ZrO2 (ceramic, engineering ceramic) | lab-measured | Vickers hardness 1250 kgf/mm²
TaC (Fm-3m, NaCl type, load 0.05 kgf) | lab-measured | Vickers hardness 1800 kgf/mm²
Cu6Sn5 (P63/mmc, NiAs type, HV0.005) | lab-measured | Vickers hardness 539 kgf/mm²
Pt0.798Ir0.202 (polycrystal, annealed, typical value, composition converted from wt%) | lab-measured | Vickers hardness 190 kgf/mm²
Ca5(PO4)3F (apatite, microhardness) | lab-measured | Vickers hardness 600 kgf/mm²
W (annealed, HV 10) | lab-measured | Vickers hardness 350 kgf/mm²
Nb (Im-3m, polycrystal, bcc, commercial purity, 0.03 wt% oxygen, 298 K) | lab-measured | Vickers hardness 87 kgf/mm²
Cr2N (hexagonal) | lab-measured | Vickers hardness 2500 kgf/mm²
Zr0.97Y0.06O2.03 (ceramic, tetragonal, TZP, 3 mol% Y2O3, 0.2-0.4 um grains) | lab-measured | Vickers hardness 1200 kgf/mm²
Dy | lab-measured | Vickers hardness 55 kgf/mm²
Ti (polycrystal, HV0.3 load, commercially pure, sintered, about 2% porosity) | lab-measured | Vickers hardness 377 kgf/mm²
Cd (commercial purity, annealed) | lab-measured | Vickers hardness 21 kgf/mm²
CuS (covellite, natural mineral, 100 g load) | lab-measured | Vickers hardness 72 kgf/mm²
Mn (I4/mmm, γ) | lab-measured | Vickers hardness 255 kgf/mm²
Pd (polycrystal, wrought and annealed, 99.9% pure) | lab-measured | Vickers hardness 40 kgf/mm²
Pt0.761Ru0.239 (annealed; composition converted from wt% Ru) | lab-measured | Vickers hardness 240 kgf/mm²
Mo (polycrystal, commercial-purity rod, annealed 1150 C 1 h in hydrogen) | lab-measured | Vickers hardness 191 kgf/mm²
TiC (fcc, 50 g load) | lab-measured | Vickers hardness 3200 kgf/mm²
Ti0.54Al0.46N (film, 50 g load, arc-evaporated coating on cemented carbide, 298 K) | lab-measured | Vickers hardness 3230 kgf/mm²
Pt0.756Pd0.244 (annealed) | lab-measured | Vickers hardness 90 kgf/mm²
Nb0.2Ta0.8 (polycrystal, HV 10, as sintered from hydride powder 2000 °C 10 h, not worked) | lab-measured | Vickers hardness 90.5 kgf/mm²
NbSi2 (hexagonal, HV 0.1) | lab-measured | Vickers hardness 1050 kgf/mm²
SiO2 (500 g load, normal to optical axis, in the basal plane) | lab-measured | Vickers hardness 1103 kgf/mm²
B4C (100 g load, 298 K) | lab-measured | Vickers hardness 4750 kgf/mm²
ZnS (F-43m, sphalerite, 100 g load, polished with MgO on lead lap) | lab-measured | Vickers hardness 185 kgf/mm²
Mg24Y5 (second-phase crystals in Mg alloy, 423 K) | lab-measured | Vickers hardness 214 kgf/mm²
FeB (film, diffusion boride layer on ARMCO iron, microhardness) | lab-measured | Vickers hardness 2125 kgf/mm²
SiC (ceramic, pressureless sintered, at least 97 wt% SiC, density 3.1 g/cm3) | lab-measured | Vickers hardness 2400 kgf/mm²
TiC | lab-measured | Vickers hardness 2470 kgf/mm²
Fe3C (cementite, approximate value) | lab-measured | Vickers hardness 860 kgf/mm²
TaN (hexagonal) | lab-measured | Vickers hardness 1060 kgf/mm²
Mo0.817W0.183 (30 wt% W, as cast, 298 K) | lab-measured | Vickers hardness 198 kgf/mm²